compound	standard entropy (measured) [J/(mol K)]
Pb3O4 (tetragonal, 298 K)	212